Experimental results

According to lab measurements, Nd2(SO4)3 (298 K) has a standard entropy of 289 J/(mol K).
According to lab measurements, PuO2 (Fm-3m, fluorite, 298 K) has a standard entropy of 68.37 J/(mol K).
In the laboratory, Tl2CO3 (monoclinic, 298 K) shows a standard entropy of 159 J/(mol K).
According to lab measurements, ZnO (298 K) has a standard entropy of 43.9 J/(mol K).
In the laboratory, NbCl3.13 (298 K) shows a standard entropy of 150.62 J/(mol K).
According to lab measurements, I2 (orthorhombic, 298 K) has a standard entropy of 116.1 J/(mol K).
According to lab measurements, LiBH4 (298.15 K) has a standard entropy of 75.815 J/(mol K).
In the laboratory, Na2S shows a standard entropy of 97.91 J/(mol K).
In the laboratory, K (298 K) shows a standard entropy of 64.83 J/(mol K).
According to lab measurements, AgAs3Se5 (298 K) has a standard entropy of 359.1 J/(mol K).
According to lab measurements, PbBr2 (298 K) has a standard entropy of 161.5 J/(mol K).
According to lab measurements, FeCO3 (siderite, 298 K) has a standard entropy of 95 J/(mol K).
In the laboratory, AlCl3 (298 K) shows a standard entropy of 110.47 J/(mol K).
In the laboratory, CsBr (298.15 K) shows a standard entropy of 112.94 J/(mol K).
In the laboratory, InBr (Cmcm, 298 K) shows a standard entropy of 113 J/(mol K).
According to lab measurements, LuCl3 (monoclinic) has a standard entropy of 146 J/(mol K).
According to lab measurements, Hg2Br2 (298 K) has a standard entropy of 218.7 J/(mol K).
In the laboratory, Al6Si2O13 (mullite, 298.15 K) shows a standard entropy of 269.57 J/(mol K).
In the laboratory, H3PO4 (298 K) shows a standard entropy of 110 J/(mol K).
In the laboratory, Bi (rhombohedral, 298 K) shows a standard entropy of 56.9 J/(mol K).
In the laboratory, Sr2Nb2O7 (298.15 K) shows a standard entropy of 238.5 J/(mol K).
According to lab measurements, AgSCN (298 K) has a standard entropy of 131 J/(mol K).
According to lab measurements, SiC (α (hexagonal), 298 K) has a standard entropy of 16.48 J/(mol K).
According to lab measurements, Bi (298 K) has a standard entropy of 56.72 J/(mol K).
According to lab measurements, LiBr (Fm-3m, B1, 298.15 K) has a standard entropy of 74.06 J/(mol K).
According to lab measurements, B (β, 298 K) has a standard entropy of 6 J/(mol K).
In the laboratory, SO3 (298.15 K) shows a standard entropy of 70.7 J/(mol K).
According to lab measurements, Cr2Se3 (γ, heat capacity below 60 K taken from α phase, magnetic transition subtracted, 298.15 K) has a standard entropy of 178 J/(mol K).
According to lab measurements, MnCO3 (amorphous, 298 K) has a standard entropy of 112.97 J/(mol K).
In the laboratory, MnO shows a standard entropy of 61.5 J/(mol K).
According to lab measurements, AlN (298 K) has a standard entropy of 20.2 J/(mol K).
According to lab measurements, Th7Rh3 (hexagonal, 298 K) has a standard entropy of 389.1 J/(mol K).